zinc silicon arsenide (ZnSiAs2)
Band gap: 1.7 eV

ZnGaTe2
Band gap: 1.2 eV